Measured properties

## Ta (empirical, from tunnelling, Tc and specific heat)
Measured results
electron–phonon coupling constant: 0.69

## Mo0.298Re0.288Ru0.361Pd0.010Pt0.043 (hcp)
Measured results
electron–phonon coupling constant: 0.7

## Ru (P63/mmc, hcp)
Measured results
electron–phonon coupling constant: 0.38

## ZrN
Measured results
electron–phonon coupling constant: 0.67